Laboratory data

- Ba3Zn0.3Co0.7Nb2O9 (ceramic, complex perovskite, at microwave frequency): static permittivity (lab-measured) 34.5